composition, source, Pockels coefficient [pm/V]
RbTiOPO4 (r23), measured, 12
"CdS (P63mc, at 589 nm, wurtzite, effective rc, unclamped)", measured, 4
"KH2PO4 (at 633 nm, KDP, r63, unclamped)", measured, 11
"GaAs (cubic -43m, r41)", measured, -1.5